Reported measurements

[measured] Al (substrate for laser alloying): Vickers hardness = 22 kgf/mm²
[measured] SiC (hexagonal, microhardness): Vickers hardness = 3100 kgf/mm²
[measured] Fe3Si (microhardness of wear-resistant phase particles in brass): Vickers hardness = 600 kgf/mm²
[measured] HfSi2 (HV 0.10 (100 gf load)): Vickers hardness = 975 kgf/mm²
[measured] Zr0.8Dy0.2O1.9 (Fm-3m, polycrystal, cubic fluorite, arc-melted, 50 g load, nominal composition): Vickers hardness = 1400 kgf/mm²
[measured] HfN: Vickers hardness = 1700 kgf/mm²
[measured] Al (approximate value): Vickers hardness = 25 kgf/mm²
[measured] CoCrFeNi (polycrystal, fcc, conventional alloy, not nanocrystalline): Vickers hardness = 106 kgf/mm²